Measured properties

## Ni3B (Fe3C type)
Experimental results
unit cell: a = 4.39 Å, b = 5.21 Å, c = 6.62 Å

## Th3N4 (hR7)
Experimental results
unit cell: a = 3.87 Å, c = 27.39 Å

## Li (Fm-3m, fcc, cold worked, 78 K)
Experimental results
unit cell: a = 4.4 Å

## Tl2Ba2CuO6 (Tl-2201)
Experimental results
unit cell: a = 3.86 Å